In the laboratory, URu2Si2 (small-moment antiferromagnetism with hidden order) shows a Néel temperature of 17.2 K. According to lab measurements, DyNi2Si2 has a Néel temperature of 7 K. In the laboratory, GdFe2Ge2 (I4/mmm, ThCr2Si2 type) shows a Néel temperature of 11 K. According to lab measurements, EuFe2As2 (ThCr2Si2 type, Fe-sublattice magnetic/structural transition, not Eu order; residual resistivity ratio 15) has a Néel temperature of 194 K. In the laboratory, MnO (Fm-3m, rock-salt) shows a Néel temperature of 117 K. In the laboratory, MnBr2(H2O)4 shows a Néel temperature of 2.125 K. In the laboratory, Gd2Ti2O7 (Fd-3m, pyrochlore, upper of two magnetic transitions) shows a Néel temperature of 1 K. According to lab measurements, K2Mn3(VO4)2CO3 (P63/m, honeycomb substructure; triangular substructure orders at lower temperature) has a Néel temperature of 85 K.